Task: give the experimental result for NbC (fcc).
Answer: density 7.788 g/cm³

Q: What density has been measured for Ag8GeS6 (argyrodite, theoretical density from lattice parameters)?
A: 6.3 g/cm³.

Q: What density has been measured for BiF3?
A: 8.3 g/cm³.

Task: give the experimental result for PbMoO4 (I41/a, wulfenite (scheelite type), X-ray density, 298 K).
Answer: density 6.816 g/cm³

Q: What density has been measured for AgFe2S3 (Cmcm, sternbergite)?
A: 4.25 g/cm³.

Task: give the experimental result for CoFe (wairauite).
Answer: density 8.2 g/cm³

Q: What density has been measured for Be (P63/mmc, hcp)?
A: 1.8 g/cm³.

Q: What density has been measured for H2O (ice XVII (hexagonal))?
A: 0.85 g/cm³.

Task: give the experimental result for FeSO4(H2O)7 (melanterite).
Answer: density 1.9 g/cm³

Q: What density has been measured for Rb2S5 (P212121, orthorhombic)?
A: 2.618 g/cm³.

Q: What density has been measured for Mg2(B2O4(OH))(OH) (szaibelyite)?
A: 2.65 g/cm³.

Q: What density has been measured for Hg2SnSe4 (I-4, thiogallate (defect chalcopyrite), calculated from lattice parameters)?
A: 7.13 g/cm³.